Measured properties

Zn (P63/mmc, hcp, self-diffusion, for Zn, in the basal plane) | measured | diffusion prefactor D0 0.18 cm²/s
Tl (for Tl, in the basal plane, 423 to 548 K) | measured | diffusion prefactor D0 0.4 cm²/s
Zn (hcp, for Zn, in the basal plane, 513 to 691 K) | measured | diffusion prefactor D0 0.18 cm²/s
Al2O3 (for Cr) | measured | diffusion prefactor D0 0.00258 cm²/s
Ni0.494Co0.506 (57Co tracer, for Co, 853 to 1253 K) | measured | diffusion prefactor D0 0.094 cm²/s
Si (interstitial, for Au, 973 to 1573 K) | measured | diffusion prefactor D0 0.00024 cm²/s
Cu0.804Ni0.093Zn0.103 (polycrystal, for Zn, 1023 to 1278 K) | measured | diffusion prefactor D0 0.49 cm²/s
SiO2 (amorphous, film, first of two listed data sets, for Au) | measured | diffusion prefactor D0 8.2e-10 cm²/s